Experimental results

- PdPS (Pbcn, PdPS type, longer of two Pd-P bonds, for Pd-P): bond length (experimental) 2.292 Å
- S4N4H4 (Pnma, for S-N): bond length (experimental) 1.665 Å
- Fe2Si2O6 (Pbca, orthoferrosilite, mean of 6, M1 site, for Fe-O): bond length (experimental) 2.135 Å
- V2O3 (R-3c, corundum, shortest metal-metal distance, for V-V, along c): bond length (experimental) 2.7 Å
- Sr2P2O7 (average over nine O, Sr(1) site, for Sr-O): bond length (experimental) 2.7214 Å
- La (cph, for La-La): bond length (experimental) 3.75 Å
- Pb3O4 (tetragonal, Pb(IV)-O, mean, for Pb-O): bond length (experimental) 2.14 Å
- AgI (four-coordinate structure, for Ag-I): bond length (experimental) 2.81 Å